| composition | Vickers hardness [kgf/mm²], measured |
|---|---|
| MoBe12 (ceramic, 298 K) | 950 |
| TaC | 1600 |
| Cu | 46 |
| SiC (ceramic, α, 0.3 kgf load, 98-99% dense) | 2730 |
| Al2O3 (ceramic, sintered, 99.5% pure, density 3.90 g/cm3) | 1670 |
| Pt0.888Ti0.112 (solution treated at 1000 C, 3 wt% Ti) | 230 |
| Pt0.517Co0.483 (disordered fcc, 22 wt% Co, quenched from 1200 C, tempered 0.01 h) | 175 |
| Ag3CuS2 | 26 |
| Si | 940 |
| Cu2O (cuprite, natural mineral, 100 g load) | 199 |
| Pt (99.99%, vacuum annealed 3 h at 1300 C, 473 K) | 53 |
| MoS2 (molybdenite, parallel to cleavage) | 23 |
| Be | 156 |
| FeCoNiCrAl2Si (film, bcc, laser-clad coating, annealed 5 h at 1000 C, dendritic segregation, 298 K) | 790 |
| SiO2 (quartz, mean for loads of 385 g and above, grains in granite, 1 um polish) | 1040 |
| TaC (HV0.2, 0.2 kgf load) | 1790 |